| formula | Schottky barrier for electrons [eV], measured |
|---|---|
| Si ((111) face, intimate contact on vacuum-cleaved surface, with Al) | 0.61 |
| ZnO (nonpolar face, vacuum cleaved, with Cu) | 0.45 |
| SiC (P63mc, (0001) face, 6H, n-type, Cu deposited at room temperature, with Cu) | 1.2 |
| Si (reacted at 550 C, with NiSi) | 0.68 |